Values from experiment

TaB2 (1300 K) | measured | resistivity 75 μΩ cm
SN (polymeric (SN)x, quasi-one-dimensional conductor, chain direction presumed, 298 K) | measured | resistivity 500 μΩ cm
CrB2 (298 K) | measured | resistivity 85.616 μΩ cm
La0.2Y0.8B6 (ceramic, sintered, 298 K) | measured | resistivity 54.7 μΩ cm
Mo70Si20B10 (amorphous) | measured | resistivity 245 μΩ cm
Cu (intrinsic bulk value) | measured | resistivity 1.7 μΩ cm
Al (293 K) | measured | resistivity 2.653 μΩ cm
TiSi2 (Fddd, film, C54) | measured | resistivity 17 μΩ cm
ZrN0.97 (300 K) | measured | resistivity 18 μΩ cm
Nb0.5Ti0.5 (polycrystal, annealed 1000 C, water quenched, 300 K) | measured | resistivity 70 μΩ cm
Zr (P63/mmc, alpha, hcp) | measured | resistivity 41.4 μΩ cm
Cu (commercially pure, 293 K) | measured | resistivity 1.694 μΩ cm